Values from experiment

## RbBrO3
Measured results
melting point: 430 °C

## K2MgSi3O8 (hexagonal)
Measured results
melting point: 1134 °C

## RbPbCl3 (cubic)
Measured results
melting point: 440 °C

## CaB4O7 (congruent or incongruent not certain)
Measured results
melting point: 986 °C

## SmI2 (monoclinic)
Measured results
melting point: 520 °C

## H2SO4(H2O)6
Measured results
melting point: -54 °C

## Al(PO3)3 (approximate)
Measured results
melting point: 1525 °C

## Fe3Si7
Measured results
melting point: 1220.1 °C

## Y3Fe5O12 (Ia-3d, garnet, incongruent, approximate)
Measured results
melting point: 1555 °C

## S4N4
Measured results
melting point: 179 °C

## NbO2 (approximate)
Measured results
melting point: 1910 °C

## Al (commercial purity, 99.0% Al)
Measured results
melting point: 660 °C